Experimental results

Experiment gives K2ZrSi3O9 (P63/m, at 589 nm, wadeite, along c) a refractive index of 1.655.
Experiment gives MnCl2(H2O)4 (at 589 nm, monoclinic, anisotropic crystal) a refractive index of 1.575.
Experiments find that CaSO4 (anhydrite, red light, middle principal value) has a refractive index of 1.576.
Experiments find that TiO2 (P42/mnm, at 589 nm, rutile, synthetic, least principal value) has a refractive index of 2.62.